Reported measurements

CuInSe2 (I-42d, chalcopyrite, effective barrier height, with Au) | lab-measured | Schottky barrier for electrons 0.36 eV
SiC (P63mc, (0001) face, 4H, n-type, contact annealed at 400 C, with Ti) | lab-measured | Schottky barrier for electrons 1.2 eV
GaP (n-type, highest reported value, with Cr, 300 K) | lab-measured | Schottky barrier for electrons 1.18 eV
MoS2 (monolayer, with Pt) | lab-measured | Schottky barrier for electrons 0.25 eV
GaAs ((110) face, n-type, air-exposed cleaved surface, after 370 C anneal, with Au, I-V) | lab-measured | Schottky barrier for electrons 0.65 eV
Si ((100) face, n-type, electrodeposited Co, ideality factor 1.19, with Co, 300 K) | lab-measured | Schottky barrier for electrons 0.7 eV
SiC (P63mc, (0001) face, 6H, n-type, Si face, with Ti, 300 K) | lab-measured | Schottky barrier for electrons 0.75 eV
Si (2.8e+15 carriers per cm³, n-type, from C-V intercept, with W) | lab-measured | Schottky barrier for electrons 0.66 eV
GaAs (n-type, cleaned in open air, interfacial oxide, with Ni) | lab-measured | Schottky barrier for electrons 0.68 eV
Si (n-type, low doping, with MoSi2) | lab-measured | Schottky barrier for electrons 0.55 eV
GaAs ((100) face, n-type, thick LaB6 film after annealing, approximate, with LaB6) | lab-measured | Schottky barrier for electrons 0.9 eV
GaAs ((100) face, n-type, CE surface, with Pt, 300 K) | lab-measured | Schottky barrier for electrons 0.93 eV
Si (n-type Si, with Co) | lab-measured | Schottky barrier for electrons 0.61 eV
InP (vacuum cleaved, with Cu, 77 K) | lab-measured | Schottky barrier for electrons 0.5 eV
Si (n-type, chemically treated surface, with W) | lab-measured | Schottky barrier for electrons 0.65 eV
GaAs (n-type, atomically clean MBE surface, approximate value, with Al) | lab-measured | Schottky barrier for electrons 0.67 eV
GaAs (n-type, cleaned in open air, interfacial oxide, with Pt) | lab-measured | Schottky barrier for electrons 0.79 eV
GaAs (vacuum cleaved, with Au, 300 K) | lab-measured | Schottky barrier for electrons 0.95 eV
Si (n-type Si, with TiSi2) | lab-measured | Schottky barrier for electrons 0.55 eV
GaAs ((100) face, 1.3e+18 carriers per cm³, n-type, electrodeposited Ru contact, unannealed, with Ru, 298 K) | lab-measured | Schottky barrier for electrons 1.24 eV
Si ((100) face, n-type, with Ti) | lab-measured | Schottky barrier for electrons 0.515 eV
BaHf0.5Ti0.5O3 (film, with TiN) | lab-measured | Schottky barrier for electrons 0.6 eV
SiC (P63mc, (0001) face, 4H, as deposited, ideality factor 1.35, with Pd) | lab-measured | Schottky barrier for electrons 0.71 eV
GaSb (n-type, highest reported value, with Sb, 300 K) | lab-measured | Schottky barrier for electrons 0.42 eV